Experimental results

KI (cation vacancy, for K) | lab-measured | vacancy migration energy 0.63 eV
Pt (Fm-3m, fcc) | lab-measured | vacancy migration energy 1.45 eV
Cu (for Cu) | lab-measured | vacancy migration energy 0.68 eV
CsBr (cation migration, for Cs) | lab-measured | vacancy migration energy 0.58 eV
KBr (anion vacancy, for Br) | lab-measured | vacancy migration energy 0.92 eV
Si (high temperature, highly As- and P-doped, for Si) | lab-measured | vacancy migration energy 1.3 eV
NaCl (for Na) | lab-measured | vacancy migration energy 0.67 eV
TlCl (for Tl) | lab-measured | vacancy migration energy 0.5 eV
NaCl (low-temperature extrinsic region, for Na) | lab-measured | vacancy migration energy 0.77 eV
KBr (for Br) | lab-measured | vacancy migration energy 0.83 eV
PbF2 (orthorhombic, for F) | lab-measured | vacancy migration energy 0.36 eV
LiF (Fm-3m, rocksalt, for Li) | lab-measured | vacancy migration energy 0.71 eV
BaF2 (Fm-3m, fluorite, for F) | lab-measured | vacancy migration energy 0.56 eV
SrTiO3 (for O) | lab-measured | vacancy migration energy 0.98 eV
Ni (Fm-3m, fcc) | lab-measured | vacancy migration energy 1.05 eV
C (diamond, neutral vacancy, for C) | lab-measured | vacancy migration energy 2.4 eV